Experimental results

compound & method & thermal conductivity [W/(m K)] \\
\hline
Ni (Fm-3m, fcc) & experiment & 95 \\
Al2O3 (ceramic, 99.9 wt% pure, 673 K) & experiment & 13.4 \\
TiO2 (P42/mnm, rutile, orientation average from single-crystal values, 298 K) & experiment & 8.3 \\
Ag & experiment & 398 \\